Laboratory data

formula	heat capacity (lab-measured) [J/(mol K)]
SiC (293 K)	27
CsBr (298 K)	53
B2O3 (crystalline, 298.15 K)	63
B (amorphous, 298 K)	11
SiC (ceramic, hot-pressed, 298 K)	27
Na (293 K)	28
Cu (annealed wire, 293 K)	24
Ca2Si3O8(H2O)2.5 (gyrolite, 298 K)	326
Pt (mean over 0 to 100 C, 273 to 373 K)	26
Ag	26
Li	24
CeO2	62
Cu (273 to 373 K)	25
Fe0.947O (300 K)	48
Zn (typical value, moderate temperatures)	25
Pb3(PO4)2	270
MoS2 (molybdenite, 298 K)	64
Pt (298.15 K)	26
FeBr2 (298.15 K)	80
U0.8Pu0.2O2 (298 K)	65
Th (fcc, 298 K)	28
Ni (polycrystal, mean over 0-100 C, 273 to 373 K)	27
SiC (hexagonal (α), 300 K)	28
Pb (300 K)	27